Values from experiment

In the laboratory, Pb3O4 (298 K) shows a formation enthalpy of -175 kcal/mol. According to lab measurements, CuMoO4 (298 K) has a formation enthalpy of -210.8 kcal/mol. In the laboratory, FeS2 (Pa-3, pyrite, 298 K) shows a formation enthalpy of -42.6 kcal/mol. In the laboratory, BaSeO3 (298 K) shows a formation enthalpy of -249.31 kcal/mol. According to lab measurements, CoBr2 (CdI2 type, 298 K) has a formation enthalpy of -51 kcal/mol. According to lab measurements, Pb2CO4 (basic carbonate PbO.PbCO3, 298 K) has a formation enthalpy of -219.5 kcal/mol. According to lab measurements, Na4CaSi3O9 (crystalline, not glass, 298 K) has a formation enthalpy of -1137.9 kcal/mol. In the laboratory, KI shows a formation enthalpy of -80 kcal/mol. According to lab measurements, PH4Br (relative to white phosphorus) has a formation enthalpy of -30.5 kcal/mol. In the laboratory, K3IrCl6 shows a formation enthalpy of -374 kcal/mol. In the laboratory, HBO2 (298 K) shows a formation enthalpy of -191.87 kcal/mol. According to lab measurements, SiO2 (298 K) has a formation enthalpy of -215.9 kcal/mol. In the laboratory, ScCl3 (298 K) shows a formation enthalpy of -215 kcal/mol. In the laboratory, Nb2N (298 K) shows a formation enthalpy of -59.4 kcal/mol. According to lab measurements, PuO1.61 (bcc cubic, corrected to 298 K; phase stable only above 620 K, 298 K) has a formation enthalpy of -211.4 kcal/mol. In the laboratory, Mg2Al4Si5O18 (cordierite, 298 K) shows a formation enthalpy of -2177 kcal/mol. In the laboratory, PbCO3 (BaCO3 type, 298 K) shows a formation enthalpy of -167.2 kcal/mol. According to lab measurements, NdOCl (298 K) has a formation enthalpy of -241.7 kcal/mol. In the laboratory, Al2O3 (approximate value) shows a formation enthalpy of -400 kcal/mol. According to lab measurements, AlBr3 (298.15 K) has a formation enthalpy of -132 kcal/mol. According to lab measurements, Ni(CNS)2 (thiocyanate, 298 K) has a formation enthalpy of 22.8 kcal/mol. In the laboratory, BeO (P63mc, wurtzite) shows a formation enthalpy of -135 kcal/mol. According to lab measurements, BN (powder, 298 K) has a formation enthalpy of -60.7 kcal/mol. According to lab measurements, Tb2(SO4)3(H2O)8 has a formation enthalpy of -1517.3 kcal/mol. In the laboratory, Sb2O4 (298 K) shows a formation enthalpy of -213 kcal/mol. According to lab measurements, AgBr (Fm-3m, NaCl type, 298 K) has a formation enthalpy of -24.06 kcal/mol. In the laboratory, H3PO4 shows a formation enthalpy of -304 kcal/mol. According to lab measurements, Na3BiO4 (298 K) has a formation enthalpy of -291 kcal/mol. In the laboratory, C (Fd-3m, diamond, 298 K) shows a formation enthalpy of 0.437 kcal/mol. According to lab measurements, Na2B4O7 (298 K) has a formation enthalpy of -783 kcal/mol. In the laboratory, CoS (298 K) shows a formation enthalpy of -24.18 kcal/mol. In the laboratory, Cs2SO4 (298 K) shows a formation enthalpy of -339.38 kcal/mol.